Some typical values of the bandgap are 2.12 eV for iron orthotitanate and 2.06 eV for samarium ferrite.